GaAs (near infrared) by measurement -> refractive index 3.4
KAlSi3O8 (at 589 nm, orthoclase, single value for anisotropic crystal) by measurement -> refractive index 1.5
LiNbO3 (at 404.7 nm, doped with 5 mol% MgO, Li/Nb = 0.946 (congruent melt), in the basal plane) by measurement -> refractive index 2.4
LiFePO4 (Pnma, at 589 nm, triphylite, greatest principal value) by measurement -> refractive index 1.7
K2S2O6 (at 578 nm, along c, 298 K) by measurement -> refractive index 1.5
Na3PO4(H2O)12 (at 589 nm, middle principal value) by measurement -> refractive index 1.4
NaCl (Fm-3m, at 540 nm, rock salt) by measurement -> refractive index 1.5
NaF (at 5000 nm) by measurement -> refractive index 1.3
CePO4 (at 589 nm, monazite, mineral) by measurement -> refractive index 1.8
KClO4 (at 656 nm, orthorhombic, greatest principal value) by measurement -> refractive index 1.5
GaP (near or beyond band gap) by measurement -> refractive index 3.2
YAlO3 (Pnma, at 1079.6 nm, orthorhombic, greatest principal value) by measurement -> refractive index 2
Al2(SO4)3(H2O)15 (at 589 nm, least principal value) by measurement -> refractive index 1.5
Ca(UO2)3(PO4)2(OH)2(H2O)6 (at 589 nm, phosphuranylite) by measurement -> refractive index 1.7
Li2Na4Fe2Si12O30 (at 589 nm, emeleusite, least principal value) by measurement -> refractive index 1.6
KCo(NH3)2(NO2)4 (middle principal value) by measurement -> refractive index 1.7